[lab-measured] ZrSiO4 (at 589 nm, zircon, high zircon, least principal value): refractive index = 1.96
[lab-measured] BaCO3 (at 589.6 nm, orthorhombic, middle principal value): refractive index = 1.676
[lab-measured] NaCe(SO4)2(H2O) (crystals described as biaxial positive, least principal value): refractive index = 1.57
[lab-measured] Cs2Th(NO3)6 (at 589 nm, greatest principal value): refractive index = 1.613
[lab-measured] PbFCl (at 589 nm, matlockite, in the basal plane): refractive index = 2.145
[lab-measured] KAlSi3O8 (at 589 nm, orthoclase, natural gem, least principal value): refractive index = 1.52
[lab-measured] Fe2(SO4)3 (at 589 nm): refractive index = 1.81
[lab-measured] KNbO3 (n3, along c): refractive index = 2.17
[lab-measured] MgO (Fm-3m, periclase, visible): refractive index = 1.74
[lab-measured] Co(NH3)6Co(CO3)3 (greatest principal value): refractive index = 1.737
[lab-measured] GaP: refractive index = 3.39
[lab-measured] Mg6Fe2(OH)16CO3(H2O)4 (at 589 nm, sjögrenite, hexagonal, in the basal plane): refractive index = 1.573
[lab-measured] Sb2O3: refractive index = 2.3
[lab-measured] TiO2 (film, at 550 nm, substrate at 220 C): refractive index = 2.3
[lab-measured] AlN (at 589 nm, along c): refractive index = 2.2
[lab-measured] MgSO4(H2O)7 (P212121, at 431 nm, epsomite, least principal value): refractive index = 1.44
[lab-measured] Al2SiO5 (at 589 nm, kyanite, natural mineral, value varies, least principal value): refractive index = 1.713
[lab-measured] Na0.8Ca0.2Al1.2Si2.8O8 (at 589 nm, oligoclase, least principal value): refractive index = 1.539
[lab-measured] CuB(OH)4Cl (P4/n, at 589 nm, bandylite, along c): refractive index = 1.641
[lab-measured] YAlO3 (typical value, least principal value): refractive index = 1.923
[lab-measured] K2Cr2O7 (P-1, at 589 nm, α, least principal value): refractive index = 1.7202
[lab-measured] SiO2 (amorphous, at 3800 nm, fused silica): refractive index = 1.3959
[lab-measured] CaSO4 (at 589 nm, middle principal value, 298 K): refractive index = 1.575
[lab-measured] Mg0.97Fe0.03SiO3 (at 589 nm, orthopyroxene (enstatite), greatest principal value): refractive index = 1.665
[lab-measured] Na2S2O3(H2O)5 (at 589 nm, middle principal value, 298 K): refractive index = 1.508
[lab-measured] Na3K3(SO4)3 (at 589 nm, in the basal plane): refractive index = 1.49
[lab-measured] BeF2 (amorphous, at 1-1.5 um wavelength): refractive index = 1.3
[lab-measured] KBr (at 18519 nm): refractive index = 1.48
[lab-measured] Al2O3 (R-3c, corundum, average value): refractive index = 1.76
[lab-measured] Tl2Co(SeO4)2(H2O)6 (at 589 nm, Tutton's salt, least principal value): refractive index = 1.6442
[lab-measured] CaAl2Si2O8(H2O)4.5 (at 589 nm, gismondine, greatest principal value): refractive index = 1.544
[lab-measured] PbCO3 (at 589 nm, orthorhombic, greatest principal value, 298 K): refractive index = 2.078